Experimental results

Q: What density has been measured for CuCl2(H2O)2 (Pmna, eriochalcite)?
A: 2.5 g/cm³.